Experimental results

RbTiOPO4 (at 610.4 nm, least principal value, 298 K) by measurement -> refractive index 1.793
Al2(OH)3(PO4)(H2O) (Pna21, at 589 nm, senegalite, least principal value) by measurement -> refractive index 1.562
Mg3SO4B2O4(OH)2(H2O)4 (at 589 nm, sulfoborite, least principal value) by measurement -> refractive index 1.527
ZnTe (at 569 nm, 298 K) by measurement -> refractive index 3.111